Experimental results

[measured] GaAs0.975Sb0.025 (film, 4.5e+16 carriers per cm³, vapour-grown epitaxial single crystal, 300 K): electron mobility = 2920 cm²/(V s)
[measured] Ag (Hall mobility, conductivity times Hall constant, Hall): electron mobility = 63 cm²/(V s)
[measured] Si (6e+16 carriers per cm³, n-type, phosphorus-doped, dopant concentration 6e16 cm-3): electron mobility = 750 cm²/(V s)
[measured] ZnO (9.3e+16 carriers per cm³, hexagonal, hydrothermal, n-type, along c, Hall): electron mobility = 167 cm²/(V s)
[measured] GaN (P63mc, wurtzite, n-type, Hall, 298 K): electron mobility = 220 cm²/(V s)
[measured] SiC (P63mc, film, 1e+16 carriers per cm³, 4H, n-type homoepitaxial layer, Hall, 298 K): electron mobility = 724 cm²/(V s)
[measured] ZnS (β, 300 K): electron mobility = 165 cm²/(V s)
[measured] Mg2Si (film, 4.2e+19 carriers per cm³, Al-doped, n-type, polycrystalline sputtered film on glass, Hall): electron mobility = 1.7 cm²/(V s)
[measured] InP (film, 1e+20 carriers per cm³, Se-doped n-type LPE layer, Hall, 300 K): electron mobility = 451 cm²/(V s)
[measured] Si (film, 1e+16 carriers per cm³, epitaxial on Si, low defect density, 200 K): electron mobility = 2200 cm²/(V s)
[measured] CdS (undoped, 300 K): electron mobility = 350 cm²/(V s)
[measured] Cd0.8Zn0.2Te (298 K): electron mobility = 1000 cm²/(V s)